Experimental results

According to lab measurements, Al (Fm-3m, fcc) has a resistivity of 2.66 μΩ cm. In the laboratory, Ho (P63/mmc, α, hcp, in the basal plane, 298 K) shows a resistivity of 102 μΩ cm. According to lab measurements, Pt (fcc) has a resistivity of 10.2 μΩ cm. According to lab measurements, Co (melted in hydrogen, 273 K) has a resistivity of 5.5 μΩ cm. According to lab measurements, W (293 K) has a resistivity of 5.55 μΩ cm. According to lab measurements, Mg3Bi2 has a resistivity of 132 μΩ cm. According to lab measurements, Mo (amorphous, film) has a resistivity of 450 μΩ cm. In the laboratory, Pd2Si (P-62m, Fe2P type, in the basal plane, 298 K) shows a resistivity of 18.9 μΩ cm. According to lab measurements, Sr (300 K) has a resistivity of 13.5 μΩ cm. According to lab measurements, Mn (film, unstrained thin film, 298 K) has a resistivity of 160 μΩ cm. According to lab measurements, Au (1173 K) has a resistivity of 11.8 μΩ cm. According to lab measurements, Pb0.95Bi0.05 (annealed, 5 wt% Bi, 273 K) has a resistivity of 24.16 μΩ cm. According to lab measurements, TiC (polycrystal, 296 K) has a resistivity of 90 μΩ cm. In the laboratory, Mo (average value for heating conductor, 293 K) shows a resistivity of 5.5 μΩ cm. According to lab measurements, Be (at normal temperature, along a) has a resistivity of 3.13 μΩ cm. According to lab measurements, TaS2 (2H, in the basal plane, 300 K) has a resistivity of 120 μΩ cm. According to lab measurements, Nd (ideal, residual resistivity subtracted, 273 K) has a resistivity of 56.5 μΩ cm. In the laboratory, V (400 K) shows a resistivity of 28 μΩ cm. According to lab measurements, Ni70Zr30 (amorphous, metallic glass) has a resistivity of 164 μΩ cm. According to lab measurements, Dy (α, hexagonal, 300 K) has a resistivity of 92.6 μΩ cm. In the laboratory, V (573.2 K) shows a resistivity of 39.5 μΩ cm. In the laboratory, V (electrical conductivity) shows a resistivity of 19.6 μΩ cm. According to lab measurements, MoB (β, 298 K) has a resistivity of 23 μΩ cm. According to lab measurements, NbN (293 K) has a resistivity of 60 μΩ cm. In the laboratory, Al (listed as electrical conductivity, near room temperature, 298 K) shows a resistivity of 2.63 μΩ cm. In the laboratory, Zr (wire, 293 K) shows a resistivity of 40 μΩ cm. According to lab measurements, Ag0.96Pd0.04 (electrical conductivity) has a resistivity of 3.33 μΩ cm. According to lab measurements, W (approximate value, technical metal, 293 K) has a resistivity of 5.5 μΩ cm. According to lab measurements, Mo (293 K) has a resistivity of 5.59 μΩ cm. In the laboratory, Eu (Im-3m, bcc, 295 K) shows a resistivity of 90.9 μΩ cm. According to lab measurements, Pt0.899Ir0.101 (273 K) has a resistivity of 24.8 μΩ cm. According to lab measurements, U (polycrystal, α, 99.86% pure, rolled strip annealed at 800 °C then 8 h at 600 °C, 203 K) has a resistivity of 22.4 μΩ cm.